Table 6. Band-gap energy of some solids
Material	E_g (eV)
OsAsS	1.3
PrOs4P12	0